| compound | refractive index, lab-measured |
|---|---|
| Ca4Al2O6Cl2(H2O)10 (at 589 nm, hexagonal, in the basal plane) | 1.552 |
| KCl (Fm-3m, at 1768 nm, sylvite, in air) | 1.4759 |
| CaO2 (at 589 nm) | 1.895 |
| Ba2NaNb5O15 (Cmm2, at 532.1 nm, orthorhombic tungsten bronze, middle principal value, 303 K) | 2.3655 |
| Ba2NaNb5O15 (Cmm2, at 1064.2 nm, orthorhombic tungsten bronze, least principal value, 303 K) | 2.17 |
| InSb (near band gap, long-wavelength side, 300 K) | 3.9 |
| Cu(BO2)2 (at 589 nm) | 1.75 |
| PbCuSO4(OH)2 (P21/m, at 589 nm, linarite, middle principal value) | 1.839 |
| K2SO4 (at 656.3 nm, arcanite, least principal value) | 1.4916 |
| SiO2 (amorphous, film, PECVD at 300 C) | 1.48 |
| LiAlSiO4 (at 589 nm, β-eucryptite, in the basal plane) | 1.531 |
| Ca4MnFe4(PO4)6(OH)4(H2O)12 (at 589 nm, zodacite, least principal value) | 1.598 |
| BaAl2(PO4)2(OH)2 (at 589 nm, jagowerite, greatest principal value) | 1.71 |
| C60 (at 630 nm, fullerite) | 2.2 |
| LiAlSiO4 (at 589 nm, α-eucryptite, single value) | 1.572 |
| LaF3 (film, at 550 nm, evaporated on 300 C substrate) | 1.65 |
| InSb (at 193 nm, 298 K) | 1.1 |
| KReO4 (at 589 nm, tetragonal) | 1.643 |
| SrF2(HF) (at 589 nm, middle principal value) | 1.437 |
| CaSO4 (at 589 nm, middle principal value, 298 K) | 1.575 |
| Zn(PO3)2 (amorphous, at 546.06 nm, melt-quenched glass) | 1.526 |
| BaAl2Si3O10(H2O)4 (P-421m, at 589 nm, edingtonite, tetragonal, natural mineral, Ice River, minor K, Na, least principal value) | 1.535 |
| NaBe4SbO7 (at 589 nm, swedenborgite, along c) | 1.77 |
| La2O3 (film, visible) | 1.85 |